Experimental results

[experimental] CdSe (at 2120 nm, d33): second-harmonic coefficient = 65 pm/V